Ba(N3)2 (P21/m, mean within second azide group, N(2) centre, for N-N) by measurement -> bond length 1.17 Å
SiO2 (quartz, for Si-O) by measurement -> bond length 1.62 Å
Zn2SiO4 (R-3, willemite, shortest of four distances, for Zn-O) by measurement -> bond length 1.9 Å
NaH2AsO4(H2O) (deuterated, As-OD bond, for As-O) by measurement -> bond length 1.731 Å
LaCoO3 (perovskite, for Co-O) by measurement -> bond length 1.91 Å
TiO2 (P42/mnm, rutile, mean of six Ti-O distances, for Ti-O) by measurement -> bond length 1.96 Å
KLi2BO3 (Pnma, two of the three B-O bonds, for B-O) by measurement -> bond length 1.376 Å
CdSe (P63mc, wurtzite, three equivalent bonds not along c, for Cd-Se) by measurement -> bond length 2.64 Å
RbAu (Pm-3m, CsCl type, for Rb-Au) by measurement -> bond length 3.55 Å
Np (for Np-Np, 298 K) by measurement -> bond length 2.62 Å
U2N2Sb (I4/mmm, U2N2Sb type, for U-Sb) by measurement -> bond length 3.36 Å
B (tetragonal, for B-B, 298 K) by measurement -> bond length 1.75 Å
Ba5Si4O12(OH)2 (P4/mnc, Si-O(1), for Si-O) by measurement -> bond length 1.6 Å
Ni(NH3)4(NO2)2 (mean metal-ammonia distance, for Ni-N) by measurement -> bond length 2.07 Å
DyFeO3 (Pnma, shortest rare earth-O distance, for Dy-O) by measurement -> bond length 2.256 Å
Dy (hcp, for Dy-Dy, 293 K) by measurement -> bond length 3.506 Å
NbI4 (shorter of the listed distances for this pair, for Nb-I) by measurement -> bond length 2.69 Å
Mg2SiO4 (β-spinel, average distance, for Si-O) by measurement -> bond length 1.65 Å
CsAu(NH3) (for Au-Au) by measurement -> bond length 3.02 Å
Be (P63/mmc, cph, for Be-Be, 298 K) by measurement -> bond length 2.23 Å
VO2 (rutile type, the other two bonds of the octahedron, for V-O) by measurement -> bond length 1.933 Å
K2O (fluorite type, for K-O) by measurement -> bond length 2.8 Å
Cu2Al4O7 (F-43m, three shorter bonds of AlO4 tetrahedron, for Al-O) by measurement -> bond length 1.75 Å
BaFe2O4 (Cmc21, orthorhombic, for Fe-O) by measurement -> bond length 1.8842 Å
BaUO4 (Pbcm, orthorhombic, shortest U-O bond, for U-O) by measurement -> bond length 1.887 Å
Mg2Pb (Fm-3m, anti-fluorite, for Mg-Pb) by measurement -> bond length 2.95 Å
KTaO3 (for Ta-O) by measurement -> bond length 1.99 Å
Li2Si (C2/m, for Si-Si) by measurement -> bond length 2.372 Å
Tl2Ba2CuO5.996 (Tl-2201, tetragonal, sample with Tc 73 K, for Tl-O) by measurement -> bond length 1.984 Å
Ra (for Ra-Ra, 298 K) by measurement -> bond length 4.458 Å
Yb3Al5O12 (garnet, tetrahedral Al site, for Al-O) by measurement -> bond length 1.762 Å
Na2Cu(PO3)4 (short equatorial bonds of elongated CuO6 octahedron, for Cu-O) by measurement -> bond length 1.94 Å